Measured properties

composition & method & unit cell \\
\hline
Ca3N2 & experiment & a = 3.56 Å, c = 4.12 Å \\
Cu3In5Te9 & experiment & a = 8.78 Å, c = 18.66 Å \\
Sn3Pb6Sb3FeS16 (potosiite, pseudo-hexagonal subcell, triclinic) & experiment & c = 17.23 Å \\
HfP2O7 (K6_1 type, cubic) & experiment & a = 8.2 Å \\
CaAl4Fe8O19 (hexagonal) & experiment & a = 5.83 Å, c = 22.14 Å \\
K2Sn(OH)6 (R-3, Na2Sn(OH)6 type) & experiment & a = 6.54 Å \\
Sb2FeO4 & experiment & a = 8.61 Å, c = 5.92 Å \\
HNO3(H2O) (orthorhombic, 85 K) & experiment & a = 5.46 Å, b = 8.64 Å, c = 6.23 Å \\